Measured properties

| compound | hyperfine field [kOe], measured |
|---|---|
| Fe (for Fe, 4.2 K) | 340 |
| Fe (for Fe, 273 K) | 330.5 |
| LuFeO3 (at dilute 119Sn dopant on Fe site with six Fe neighbours, Sn-doped sample, for Sn) | 158 |
| Ni3Fe (disordered by laser irradiation, average field, for Fe) | 290.1 |
| Fe (α, particles of 35 nm or larger in reduced clay catalyst, for Fe, 298 K) | 330 |
| Sm2Fe17N2.6 (18h site, for Fe, 85 K) | 311 |
| Fe2O3 (powder, γ, for Fe, 298 K) | 498 |
| EuPb3 (extrapolated to 0 K, for Eu, 0 K) | 245 |
| Fe4N (corner Fe_A site, later measurement, for Fe, 298 K) | 340.6 |
| Co2MnSn (Co site, low temperature, field is negative, for Co) | 156 |
| La1.85Sr0.15CuO4 (approximate, below 1 K, electric-field gradient neglected, for Cu) | 30 |
| Co2MnSb (Fm-3m, L21, Sb site, positive sign, nominal composition, for Sb, 77 K) | 270 |
| Yb(NO3)3(H2O)6 (paramagnetic, slow relaxation, for Yb, 4.2 K) | 3000 |
| Fe3O4 (magnetite, tetrahedral A site, natural near-stoichiometric magnetite in ore, for Fe) | 488.8 |
| Fe4N (γ', one of three Fe subspectra, for Fe) | 341 |
| TbMn2 (Fd-3m, C15, for Mn, 1.4 K) | 104 |
| Eu3Fe5O12 (garnet, Eu3+, higher-field of two inequivalent sites, value at 0 K, for Eu, 0 K) | 630 |
| FeBr2 (for Fe) | 29.6 |
| Fe3Al (Fm-3m, DO3, A site (4 Fe and 4 Al nearest neighbours), for Fe) | 210 |
| Ca0.3Y2.7Sn0.3Fe4.7O12 (garnet, octahedral a site, for Sn, 295 K) | 152 |
| Fe2O3 (R-3c, powder, hematite, natural mineral in iron ore, for Fe, 300 K) | 515.7 |
| Fe79Pd1B20 (amorphous, most probable field, low temperature (80 K or below), for Fe) | 285 |
| Fe3O4 (Fd-3m, inverse spinel, tetrahedral A site, Fe3+, for Fe, 200 K) | 510 |
| Fe3B (I-4, body-centered tetragonal, Fe3P type, Fe II (8g) site, at 4.2 or 77 K, for Fe) | 284 |
| CuFe2O4 (tetragonal inverse spinel, B site, for Fe) | 514 |
| Fe(OH)3(H2O)0.9 (amorphous, for Fe, 4 K) | 460 |
| Co (cubic, at dilute Cu solute in Co host, for Cu, 282 K) | 157.5 |
| Th2Fe17 (weighted average over sites, for Fe, 85 K) | 256 |
| Fe2O3 (powder, α, for Fe, 298 K) | 512 |
| Fe0.875S (monoclinic pyrrhotite, site with 27% of Fe, for Fe, 298 K) | 304 |
| La0.6Sr0.4FeO3 (R-3c, rhombohedral, Fe3+ sextet 2, N2-quenched, oxygen vacancy 0.023, for Fe, 130 K) | 488.9 |
| Fe0.456Co0.544Cl2(H2O)2 (component I, 83% intensity, for Fe, 4.2 K) | 253 |